Values from experiment

## Y2O3 (3+ ground state, optical photoionization threshold, for Pr, 298 K)
Lab-measured results
defect level below the conduction band: 3.9 eV

## Si (acceptor, charge transition -/0, for divacancy)
Lab-measured results
defect level below the conduction band: 0.43 eV

## SiC (P63mc, 6H, Z1/Z2 centre, irradiation-induced, n-type, tentative VC+VSi assignment, for divacancy)
Lab-measured results
defect level below the conduction band: 0.7 eV

## GaAs (film, electron trap, epitaxial n-type, for Ni-related complex)
Lab-measured results
defect level below the conduction band: 0.39 eV

## ZnO (donor, neutral to singly ionised, approximate, for Zn interstitial)
Lab-measured results
defect level below the conduction band: 0.05 eV

## Si (donor, +/0, interstitial, for Mn)
Lab-measured results
defect level below the conduction band: 0.42 eV

## GaN (deep trap associated with Si, not the shallow donor, for Si)
Lab-measured results
defect level below the conduction band: 0.37 eV

## InP (acceptor, Fe2+/Fe3+, In site, enthalpy extrapolated to 0 K, for Fe)
Lab-measured results
defect level below the conduction band: 0.63 eV

## Si (double donor, singly ionized substitutional Se (A-center), for Se)
Lab-measured results
defect level below the conduction band: 0.56 eV

## Si (-/2- transition, for divacancy)
Lab-measured results
defect level below the conduction band: 0.23 eV

## C (Fd-3m, diamond, deep donor, for aggregated nitrogen)
Lab-measured results
defect level below the conduction band: 4 eV

## Si (for Ti)
Lab-measured results
defect level below the conduction band: 0.08 eV

## Si (A-center, gamma-irradiated n-type, for oxygen-vacancy complex)
Lab-measured results
defect level below the conduction band: 0.18 eV

## Si (acceptor, 2-/- transition, {110} planar configuration, for trivacancy)
Lab-measured results
defect level below the conduction band: 0.36 eV

## Ge (third acceptor level, Au2-/Au3-, substitutional, for Au)
Lab-measured results
defect level below the conduction band: 0.04 eV

## Si (interstitial, donor, for Ti)
Lab-measured results
defect level below the conduction band: 0.27 eV

## Ga2O3 (β, acceptor, Fe on Ga site, E2 electron trap, approximate, for Fe)
Lab-measured results
defect level below the conduction band: 0.8 eV

## Si (donor, for Fe, 300 K)
Lab-measured results
defect level below the conduction band: 0.72 eV

## Ge (acceptor, third of three levels, for Ag)
Lab-measured results
defect level below the conduction band: 0.09 eV

## SiC (P63mc, 4H, donor, V4+/V5+, approximate, for V)
Lab-measured results
defect level below the conduction band: 1.6 eV

## Si (acceptor, for oxygen-vacancy complex (A-centre))
Lab-measured results
defect level below the conduction band: 0.17 eV

## CdTe (donor, Te_Cd+, Te on Cd site, for Te antisite)
Lab-measured results
defect level below the conduction band: 0.56 eV

## GaAs (double donor, 0/+ transition, Ga site, for As antisite)
Lab-measured results
defect level below the conduction band: 0.77 eV

## Si (double donor, substitutional, for Te)
Lab-measured results
defect level below the conduction band: 0.2 eV